Values from experiment

composition	Néel temperature (experimental) [K]
V4O7 (Magnéli phase)	34
CrSb (P63/mmc, NiAs type, first-order transition)	718
YBa2Cu3O6.1 (tetragonal)	410
NiPS3	155